composition	Pockels coefficient (lab-measured) [pm/V]
LiTaO3 (at 632.8 nm, 3m, r13, unclamped, stoichiometric)	10
NaNO2 (at 546 nm, orthorhombic, r51, unclamped)	-1.9
LiTaO3 (at 633 nm, trigonal 3m, r22, clamped)	1
HgS (at 3390 nm, trigonal, class 32, r41, clamped)	2.4
Sr0.61Ba0.39Nb2O6 (r13, unclamped)	49
ZnO (at 633 nm, largest component)	2.6
Ba2NaNb5O15 (at 633 nm, r51)	90
Ag3AsS3 (R3c, at 632.8 nm, proustite, r22, clamped, 298 K)	1.1
CdS (r13 = r23)	1.1
CdSe (at 3390 nm, r13)	1.8
LiTaO3 (at 630 nm, r22)	1
ZnS (wurtzite, r33)	1.8